According to lab measurements, Ag2Se (β, total, analysed composition Ag2.09Se0.91, 298 K) has a thermal conductivity of 1.1 W/(m K). According to lab measurements, Mg (373 K) has a thermal conductivity of 154 W/(m K). According to lab measurements, CuI (film, γ, p-type, sputtered, 298 K) has a thermal conductivity of 0.55 W/(m K). In the laboratory, (Mg0.48Fe0.52)2SiO4 (hortonolite, 298 K) shows a thermal conductivity of 3.44 W/(m K). In the laboratory, H2O (ice, 249 K) shows a thermal conductivity of 2.21 W/(m K). According to lab measurements, Al2O3 (ceramic, 99% alumina ceramic) has a thermal conductivity of 29 W/(m K). According to lab measurements, Mg3Si4O10(OH)2 (talc, natural, 298 K) has a thermal conductivity of 5.19 W/(m K). According to lab measurements, Ni (fcc, 573 K) has a thermal conductivity of 63.6 W/(m K). In the laboratory, Pt (2000 K) shows a thermal conductivity of 99.4 W/(m K). According to lab measurements, Fe (approximate, commercially pure iron, 293 K) has a thermal conductivity of 75 W/(m K). According to lab measurements, Sn (473 K) has a thermal conductivity of 56.5 W/(m K). According to lab measurements, MgO (ceramic, brick, density 3.50 g/cm3, not fully dense, 273 K) has a thermal conductivity of 43.031 W/(m K). According to lab measurements, Tc (573 K) has a thermal conductivity of 50 W/(m K). In the laboratory, Al (773 K) shows a thermal conductivity of 222 W/(m K). In the laboratory, Y3Al5O12 (garnet, undoped) shows a thermal conductivity of 10.7 W/(m K). According to lab measurements, Ta (1273 K) has a thermal conductivity of 60.6 W/(m K).